La2WO6 by measurement -> standard entropy 192 J/(mol K)
InAs (F-43m, zincblende, 298 K) by measurement -> standard entropy 75.8 J/(mol K)